Experimental results

Experiments find that Sb2Te3 (rhombohedral) has a band gap of 0.3 eV.
Experiment gives SiC (F-43m, zincblende, indirect, 300 K) a band gap of 2.39 eV.